Reported measurements

[experimental] Fe7Si (initial density of shock-wave samples): density = 7.49 g/cm³
[experimental] La (Fm-3m, β (fcc)): density = 6.18 g/cm³
[experimental] Si (whisker): density = 2.33 g/cm³
[experimental] SiSe2 (Ibam): density = 3.65 g/cm³
[experimental] MgAlB14 (polycrystal, orthorhombic): density = 2.64 g/cm³
[experimental] KCl (Fm-3m, sylvite, mineral specific gravity): density = 1.98 g/cm³
[experimental] H2O (ice, hexagonal, specific gravity): density = 0.9167 g/cm³
[experimental] LaI3: density = 5.61 g/cm³
[experimental] In (distorted cubic close-packed, 298 K): density = 7.29 g/cm³
[experimental] Ga (face-centred orthorhombic, 293 K): density = 5.91 g/cm³
[experimental] SeCl4: density = 2.63 g/cm³
[experimental] Nb: density = 8.7 g/cm³
[experimental] K2BaSnTe4 (cubic, calculated from X-ray cell): density = 4.745 g/cm³
[experimental] Pu (δ′ (body-centered tetragonal), 738 K): density = 16 g/cm³
[experimental] K3Yb(OB(OH)2)2(HOPO3)2 (trigonal, calculated from X-ray cell): density = 2.942 g/cm³
[experimental] ZrTiO4 (orthorhombic): density = 5.06 g/cm³